Experimental results

Task: give the experimental result for TiO2 (brookite).
Answer: unit cell a = 9.15 Å, b = 5.44 Å, c = 5.14 Å

Task: give the experimental result for AmF3 (hexagonal).
Answer: unit cell a = 7.04 Å, c = 7.22 Å

Q: What unit cell has been measured for ZrH (γ (fct))?
A: a = 4.6 Å, c = 4.97 Å.

Task: give the experimental result for CuBe (Pm-3m, CsCl type).
Answer: unit cell a = 2.69 Å

Task: give the experimental result for Lu2O2Bi (I4/mmm, polycrystal, ThCr2Si2 type, excess oxygen incorporated using CaO).
Answer: unit cell a = 3.81 Å, c = 13.06 Å

Q: What unit cell has been measured for Pu6Fe (I4/mcm, U6Mn type)?
A: a = 10.4 Å, c = 5.35 Å.

Q: What unit cell has been measured for Cu3.1Nb0.125Ti0.125Sn0.9S4 (polycrystal, cubic)?
A: a = 5.43 Å.

Q: What unit cell has been measured for Tl2Mo6Te6 (P63/m)?
A: a = 9.43 Å.

Q: What unit cell has been measured for Bi4Se2S (R-3m, laitakarite)?
A: a = 4.22 Å, c = 39.93 Å.

Task: give the experimental result for PrFe11Ti (I4/mmm, ThMn12 type).
Answer: unit cell a = 8.6 Å, c = 4.79 Å

Task: give the experimental result for RhAsS (pyrite type, 298 K).
Answer: unit cell a = 5.78 Å

Q: What unit cell has been measured for MnBr2(H2O)4 (P21/n setting)?
A: a = 11.67 Å, b = 9.82 Å, c = 6.32 Å.

Q: What unit cell has been measured for Cs2SO4 (P-3m1, high-temperature hexagonal, high-temperature modification)?
A: a = 6.49 Å, c = 8.98 Å.

Q: What unit cell has been measured for Ce3Fe27.4Ti1.6 (Nd3(Fe,Ti)29 type)?
A: a = 10.56 Å, b = 8.49 Å, c = 9.68 Å.

Q: What unit cell has been measured for NbB (Bf)?
A: a = 3.3 Å, b = 8.72 Å, c = 3.17 Å.

Q: What unit cell has been measured for Ga1.2In0.8Se3 (γ2, hexagonal)?
A: a = 6.86 Å, c = 19.32 Å.

Q: What unit cell has been measured for FeNi2S4 (Fd-3m, powder, violarite)?
A: a = 9.46 Å.

Q: What unit cell has been measured for Cu3Pd (tP4)?
A: a = 3.7 Å.

Q: What unit cell has been measured for MnGa2S4 (α)?
A: a = 12.75 Å, b = 22.61 Å, c = 6.39 Å.

Task: give the experimental result for Fe2GaO4 (Fd-3m, spinel).
Answer: unit cell a = 8.37 Å

Q: What unit cell has been measured for Li4.5Cs1.5(H2O)4.9Al6Si6O24 (P63, cancrinite type)?
A: a = 12.43 Å, c = 4.97 Å.

Task: give the experimental result for Mg2TiO4 (Fd-3m, spinel, 298 K).
Answer: unit cell a = 8.44 Å

Q: What unit cell has been measured for CsI (298 K)?
A: a = 4.57 Å.

Task: give the experimental result for U2.9Ni3Sn3.9 (I-43d, Y3Au3Sb4 type, 298 K).
Answer: unit cell a = 9.36 Å

Q: What unit cell has been measured for Na12Al12Si12O48(H2O)27 (Fm-3c, zeolite A, true cell, hydrated)?
A: a = 24.64 Å.

Task: give the experimental result for Hg (R-3m, A10, rhombohedral, hexagonal axes).
Answer: unit cell a = 3.46 Å, c = 6.68 Å

Task: give the experimental result for Mn3Sn2 (P63/mmc, B8, subcell; superstructure at low temperature).
Answer: unit cell a = 4.37 Å, c = 5.48 Å

Q: What unit cell has been measured for Mg7Gd (β' (cbco), precipitate in Mg alloy matrix)?
A: a = 6.4 Å, c = 5.2 Å.

Q: What unit cell has been measured for Pb8Na2(PO4)2(SiO4)2(SO4)2 (P63/m, apatite)?
A: a = 9.79 Å, c = 7.29 Å.

Q: What unit cell has been measured for BaCo2(SeO3)3(H2O)3 (P63)?
A: a = 18.04 Å, c = 7.61 Å.

Q: What unit cell has been measured for Zr0.97Nd0.0225Ce0.0075SiO3.98875 (I41/amd, ceramic, zircon)?
A: a = 6.61 Å, c = 5.98 Å.

Q: What unit cell has been measured for Tc (hexagonal close-packed, 298 K)?
A: a = 2.74 Å, c = 4.4 Å.